Q: What saturation magnetostriction has been measured for Co0.25Mn0.75Fe2O4 (along [100], 290 K)?
A: -111 10⁻⁶.

Task: give the experimental result for Fe72.5Ga27.5 (Fm-3m, polycrystal, DO3, directionally solidified, minor A2 present).
Answer: saturation magnetostriction 99 10⁻⁶

Q: What saturation magnetostriction has been measured for Ni0.77Fe0.23 (78% Ni, taken as weight percent, slowly cooled, along [111], 298 K)?
A: 1.8 10⁻⁶.

Q: What saturation magnetostriction has been measured for CoFe2O4 (spinel, along [111], 298 K)?
A: 120 10⁻⁶.

Task: give the experimental result for Ni0.802Fe0.168W0.031 (W-Permalloy, converted from wt.%, along [100]).
Answer: saturation magnetostriction 3.13 10⁻⁶

Q: What saturation magnetostriction has been measured for Tb0.23Dy0.35Ho0.42Fe2 (Fd-3m, cubic Laves, along [111], 298 K)?
A: 1130 10⁻⁶.

Q: What saturation magnetostriction has been measured for Bi0.5Ca2.5Fe3.75V1.25O12 (garnet, along [100], 77 K)?
A: -4.5 10⁻⁶.

Task: give the experimental result for Dy (polycrystal, 20 K).
Answer: saturation magnetostriction 3400 10⁻⁶

Task: give the experimental result for Tm3Fe5O12 (Ia-3d, garnet, along [111], 196 K).
Answer: saturation magnetostriction -11.3 10⁻⁶

Q: What saturation magnetostriction has been measured for Gd3Fe5O12 (Ia-3d, garnet, along [111], 78 K)?
A: -5.1 10⁻⁶.

Q: What saturation magnetostriction has been measured for Ni (polycrystal, random grain orientation)?
A: -34 10⁻⁶.

Task: give the experimental result for Fe0.311Co0.689 (polycrystal, at 900 Oe).
Answer: saturation magnetostriction 57 10⁻⁶

Q: What saturation magnetostriction has been measured for Fe (bcc, along [100], 293 K)?
A: 20 10⁻⁶.

Q: What saturation magnetostriction has been measured for NiFe2O4 (spinel)?
A: -22 10⁻⁶.

Q: What saturation magnetostriction has been measured for CoFe2O4 (spinel, 298 K)?
A: -110 10⁻⁶.

Task: give the experimental result for Ni3Fe (atomically ordered, along [100], 298 K).
Answer: saturation magnetostriction 13 10⁻⁶